Measured properties

formula, source, unit cell
Cs4SiSe4 (cubic), experimental, a = 14.147 Å
K2FeF5 (298 K), experimental, a = 7.406 Å
Cu1.97La6Si2S14 (hexagonal), experimental, "a = 10.323 Å, c = 5.799 Å"
"Al(OH)3 (P-3m1, bayerite)", experimental, "a = 5.047 Å, c = 4.73 Å"
Pb2(UO2)3O2(PO4)2(H2O)5 (dumontite), experimental, "a = 8.118 Å, b = 16.819 Å, c = 6.983 Å"
"Ni(NO3)2(H2O)6 (triclinic, alternative cell setting with b and c interchanged)", experimental, "b = 11.91 Å, c = 7.65 Å"
La2GeS5 (monoclinic), experimental, b = 7.675 Å
"Tl2SnS3 (monoclinic, alternative cell setting, a and c interchanged)", experimental, "a = 23.03 Å, b = 3.834 Å, c = 7.379 Å"